Experimental results

compound, source, refractive index
"AgGaS2 (I-42d, at 2000 nm, in the basal plane)", experimental, 2.4164